{"formula": "Co2Si (orthorhombic)", "source": "experimental", "microindentation hardness [kgf/mm²]": 834}